It takes 1.75 eV to lift an electron across the band gap of RbHgSbSe₃. The band gap in HgEuSnS₄ amounts to approximately 2.14 eV.